What is the band gap of CsI? It is 6.2 eV.

How wide is the band gap in Cs2Te? It's 3.3 eV.